Experimental results

[measured] NH4LiSO4 (305.15 K): elastic constant C66 = 15.58 GPa
[measured] Be (hexagonal): elastic constant C66 = 135.3 GPa
[measured] H2O (ice): elastic constant C66 = 3.65 GPa
[measured] SiO2 (α-cristobalite): elastic constant C66 = 26 GPa
[measured] NaAlSi2O6 (jadeite, 298 K): elastic constant C66 = 94 GPa
[measured] Na0.76Ca0.24Al1.24Si2.76O8 (plagioclase, twinned natural crystal, treated as monoclinic): elastic constant C66 = 33.3 GPa
[measured] U (α, orthorhombic): elastic constant C66 = 74 GPa
[measured] Mg2GeO4 (olivine, 298 K): elastic constant C66 = 71 GPa
[measured] Sc (P63/mmc, hcp, 300 K): elastic constant C66 = 29.8 GPa
[measured] GaPO4 (constant electric field, 298 K): elastic constant C66 = 21.76 GPa
[measured] HIO3 (293 K): elastic constant C66 = 17.4 GPa
[measured] In (77 K): elastic constant C66 = 16 GPa
[measured] In (tetragonal, adiabatic, 300 K): elastic constant C66 = 12.07 GPa
[measured] CaWO4 (tetragonal, 298 K): elastic constant C66 = 38.7 GPa
[measured] LiGaO2 (orthorhombic, point group mm2): elastic constant C66 = 69 GPa
[measured] In (tetragonal): elastic constant C66 = 12.1 GPa